Reported measurements

- Co (film, at 633 nm, hexagonal): refractive index (lab-measured) 2.5
- Y3Al5O12 (Ia-3d, at 589 nm, garnet): refractive index (lab-measured) 1.833
- Fe2(SO4)2(OH)2(H2O)7 (at 589 nm, hohmannite, Chuquicamata sample, greatest principal value): refractive index (lab-measured) 1.655
- Al2O3 (R-3c, sapphire, Ti-doped): refractive index (lab-measured) 1.76
- MgAl2O4 (cubic): refractive index (lab-measured) 1.728
- Se (at 690 nm, in the basal plane): refractive index (lab-measured) 3.3106
- CuGaSe2 (film, at 810 nm, at 1.53 eV): refractive index (lab-measured) 2.73
- Sr2Nb2O7 (at 589 nm, greatest principal value): refractive index (lab-measured) 2.17
- Nb0.5Ti0.5 (at 1000 nm, non-annealed): refractive index (lab-measured) 2.2
- MgBaF4 (at 587.725 nm, middle principal value, 295 K): refractive index (lab-measured) 1.4666
- SrTe (at 589 nm, cubic): refractive index (lab-measured) 2.408
- Na3Mg(CO3)2Cl (at 535 nm, northupite): refractive index (lab-measured) 1.518
- ZnAl4(OH)12SO4(H2O)3 (at 589 nm, greatest principal value): refractive index (lab-measured) 1.527
- Sb2O3 (at 589 nm, valentinite, least principal value): refractive index (lab-measured) 2.18
- Pb5(CrO4)2(PO4)2(H2O) (P21/m, at 589 nm, embreyite, middle principal value): refractive index (lab-measured) 2.36
- Ca(UO2)2(PO4)2(H2O)10 (I4/mmm, at 589 nm, autunite, in the basal plane): refractive index (lab-measured) 1.577
- SiO2 (amorphous, transparent range): refractive index (lab-measured) 1.45
- Pb4Cu(SO4)2(OH)6 (at 589 nm, chenite, middle principal value): refractive index (lab-measured) 1.909
- C (Fd-3m, diamond, approximate, visible light): refractive index (lab-measured) 2.4
- GaSb (at 4000 nm): refractive index (lab-measured) 3.833
- Zn3(BO3)2 (at 589 nm, greatest principal value): refractive index (lab-measured) 1.72
- Au (film, at 800 nm): refractive index (lab-measured) 0.15
- Ca5(PO4)3F (at 1040 nm, Yb-doped, along c): refractive index (lab-measured) 1.6204
- MgCr2O4 (at 589 nm): refractive index (lab-measured) 2.035